Nd2Mo2O7 (Fd-3m, pyrochlore, nominal, oxygen content 7-x) | lab-measured | magnetic order ferromagnetic
MnO (type II, k = [1/2 1/2 1/2], bulk) | lab-measured | magnetic order antiferromagnetic
TmCu3Mn4O12 (Im-3, A-site-ordered perovskite) | lab-measured | magnetic order ferrimagnetic
MnP (Pnma) | lab-measured | magnetic order antiferromagnetic
Dy (bulk, low-temperature phase below the spiral antiferromagnetic phase) | lab-measured | magnetic order ferromagnetic
YVO3 (perovskite, G-type, low-temperature phase) | lab-measured | magnetic order antiferromagnetic
Ni2MnGa0.84Al0.16 (Fm-3m, L2_1, annealed at 673 K for 1 day; martensitic transformation at 100-200 K) | lab-measured | magnetic order ferromagnetic
Co0.92Fe0.08 (fcc) | lab-measured | magnetic order ferromagnetic
MnF2 (body-centred tetragonal cation lattice) | lab-measured | magnetic order antiferromagnetic
MnPt (P4/mmm, polycrystal, L1_0, chemically ordered) | lab-measured | magnetic order antiferromagnetic
CrSe (hexagonal, triangular) | lab-measured | magnetic order antiferromagnetic
MnAu (body-centred tetragonal, c/a < 1) | lab-measured | magnetic order antiferromagnetic
FeOOH (δ (ferroxyhite)) | lab-measured | magnetic order ferrimagnetic
GdRu2Si2 | lab-measured | magnetic order antiferromagnetic
Cr (slightly incommensurate) | lab-measured | magnetic order antiferromagnetic
MnGeN2 (cation-ordered) | lab-measured | magnetic order antiferromagnetic
HoMnO3 (orthorhombic, mostly collinear spins) | lab-measured | magnetic order antiferromagnetic
NiO (type-II) | lab-measured | magnetic order antiferromagnetic
TbCo2Si2 (I4/mmm, CeAl2Si2 type) | lab-measured | magnetic order antiferromagnetic
Co2VO4 (Fd-3m, spinel) | lab-measured | magnetic order ferrimagnetic
Li0.1Mn0.9Se (third kind, below 70 K; ferromagnetic from 70 to 110 K) | lab-measured | magnetic order antiferromagnetic
NiS2 (Pa-3, pyrite, weak ferromagnetism at low temperature) | lab-measured | magnetic order antiferromagnetic
NiO (rocksalt (slightly distorted), AF2 ordering) | lab-measured | magnetic order antiferromagnetic
UO2 | lab-measured | magnetic order antiferromagnetic